{"formula": "MnS (β, cubic)", "source": "measured", "magnetic order": "antiferromagnetic"}
{"formula": "BiFeO3 (R3c, rhombohedral R3c, modulated order)", "source": "measured", "magnetic order": "antiferromagnetic"}
{"formula": "CaMnO3 (Pnma, orthorhombic)", "source": "measured", "magnetic order": "antiferromagnetic"}
{"formula": "LaMnO3 (Pnma, orthorhombic, noncollinear, weak ferromagnetic moment)", "source": "measured", "magnetic order": "antiferromagnetic"}
{"formula": "Fe3Pt (Pm-3m, Cu3Au type, ordered alloy)", "source": "measured", "magnetic order": "ferromagnetic"}
{"formula": "GdVO3 (perovskite, canted)", "source": "measured", "magnetic order": "antiferromagnetic"}
{"formula": "Na2NiAlF7 (canted, small spontaneous moment along a)", "source": "measured", "magnetic order": "antiferromagnetic"}
{"formula": "TbAl (weak field, metamagnetic, non-collinear)", "source": "measured", "magnetic order": "antiferromagnetic"}
{"formula": "LaMnO3 (canted)", "source": "measured", "magnetic order": "antiferromagnetic"}
{"formula": "Ce2RhIn8 (P4/mmm, tetragonal)", "source": "measured", "magnetic order": "antiferromagnetic"}
{"formula": "DyBi (Fm-3m, rocksalt, type II, low magnetic field)", "source": "measured", "magnetic order": "antiferromagnetic"}
{"formula": "Y0.25La0.75TiO3", "source": "measured", "magnetic order": "antiferromagnetic"}
{"formula": "CeIn3 (AuCu3 type)", "source": "measured", "magnetic order": "antiferromagnetic"}
{"formula": "Fe7Se8 (NiAs-derived)", "source": "measured", "magnetic order": "ferrimagnetic"}
{"formula": "Fe2O3 (R-3c, hematite, below Morin transition; canted above it)", "source": "measured", "magnetic order": "antiferromagnetic"}
{"formula": "Cr2As", "source": "measured", "magnetic order": "antiferromagnetic"}
{"formula": "Mn0.76Pd0.24 (γ (fcc-type disordered alloy))", "source": "measured", "magnetic order": "antiferromagnetic"}
{"formula": "YBaMn2O5", "source": "measured", "magnetic order": "ferrimagnetic"}
{"formula": "Mn3.944Zn0.056N0.986 (powder, perovskite type)", "source": "measured", "magnetic order": "ferrimagnetic"}
{"formula": "YbMnO3", "source": "measured", "magnetic order": "antiferromagnetic"}
{"formula": "CsNiCl3 (antiferromagnetic along c, spiral in basal plane)", "source": "measured", "magnetic order": "antiferromagnetic"}
{"formula": "Co3B2O6 (Pnnm, polycrystal, kotoite)", "source": "measured", "magnetic order": "antiferromagnetic"}
{"formula": "NiS (P63/mmc, NiAs type, below 265 K, quenched metastable phase, stoichiometric)", "source": "measured", "magnetic order": "antiferromagnetic"}
{"formula": "Fe0.83B0.17 (amorphous)", "source": "measured", "magnetic order": "ferromagnetic"}